Laboratory data

## GaAs (arsenic pressure 8e-3 atm, for Mn, 1123 to 1373 K)
Measured results
activation energy of diffusion: 2.49 eV

## Ni (for Ni, 973 to 1673 K)
Measured results
activation energy of diffusion: 2.99 eV

## NaCl (bulk diffusion, approximate value, for Na)
Measured results
activation energy of diffusion: 2 eV

## PbSe (doped with 0.5 mol% Bi2Se3, for Pb, 773 to 1073 K)
Measured results
activation energy of diffusion: 1.6 eV